Values from experiment

compound & method & defect level above the valence band [eV] \\
\hline
SiC (6H, acceptor, isolated boron, for B) & experiment & 0.3 \\
FeSi2 (β, acceptor, Fe site, heavily doped Fe0.97Mn0.03Si2, for Mn) & experiment & 0.1 \\
C (Fd-3m, diamond, V0/V- transition, for vacancy) & experiment & 2.9 \\
Cd0.9Mn0.1Te (shallow acceptor, for Au) & experiment & 0.18 \\
Si (donor, after electron irradiation, for C interstitial-O interstitial complex) & experiment & 0.38 \\
Ge (substitutional acceptor, -/2- transition, activation energy, for Cu) & experiment & 0.32 \\
ZnGeP2 (acceptor, Cu on Zn site, for Cu) & experiment & 0.3 \\
GaN (P63mc, wurtzite, deep acceptor, N site, for Si) & experiment & 0.19 \\
Si (donor, for Ag) & experiment & 0.32 \\
GaP (acceptor, neutral to singly ionized, substitutional metal site, for Ni) & experiment & 0.5 \\
SiC (R3m, 15R, acceptor, optical ionisation, for B) & experiment & 0.73 \\
GaN (acceptor, -/0, Ga site, for Mg) & experiment & 0.22 \\